compound, source, optical gap [eV]
AgAlSnSe4 (298 K), measured, 1.85
"Sr2CuO2Cl2 (onset of charge-transfer absorption edge, optical transmission, in the basal plane, 10 K)", measured, 1.65
"Mg2Sn (approximate value, absorption edge extrapolation, 300 K)", measured, 0.22
"HfTiO4 (film, orthorhombic, annealed, indirect allowed transition, XPS Hf:Ti 0.38:0.62, optical absorption)", measured, 3.42
"Cu4SnS4 (film, orthorhombic, direct)", measured, 1.0
"Ta2O5 (amorphous, film, Tauc-Lorentz gap, sputtered with substrate bias, spectroscopic ellipsometry)", measured, 4.2
"TmTe (Fm-3m, absorption)", measured, 0.22
"ZnO (powder, hexagonal, diffuse reflectance)", measured, 3.23